Experimental results

compound	unit cell (lab-measured)
BaSm2S4 (CaFe2O4 type, low-temperature modification)	a = 12.24 Å, b = 14.73 Å, c = 4.12 Å
Ba2InCoO5 (Pm-3m, powder, cubic perovskite)	a = 4.16 Å
Co0.5Mg1.5TiO4 (Fd-3m, spinel)	a = 8.44 Å
PbS (Fm-3m, halite, 298 K)	a = 5.94 Å
Sc4Rh7Ge6 (Im-3m, U4Re7Si6 type)	a = 8.13 Å
TeO2 (P41212, powder, tetragonal)	a = 4.81 Å, c = 7.62 Å
La10S14O (I41/acd, β)	a = 15.37 Å, c = 20.38 Å
SnS (SnS type)	b = 3.99 Å
In0.5Mo6Se6 (M2Mo6X6 type, hexagonal)	a = 8.47 Å, c = 4.5 Å
SiC (α)	a = 3.08 Å, c = 15.12 Å
NiTa2O6 (P42/mnm, trirutile)	a = 4.7 Å, c = 9.1 Å
Pt5Zn21 (γ1, related to γ-brass)	a = 18.12 Å
CsMnVF6 (Fd-3m, powder, modified pyrochlore (RbNiCrF6 type))	a = 10.57 Å
Pb(UO2)4(PO4)2(OH)4(H2O)7 (renardite)	a = 16.01 Å, b = 17.5 Å, c = 13.7 Å
Pu2CoGa8 (P4/mmm, Ho2CoGa8 type)	a = 4.27 Å, c = 11.06 Å
Mn0.522Fe2.478O4 (Fd-3m, spinel, quenched after annealing at 1210 °C, 298 K)	a = 8.46 Å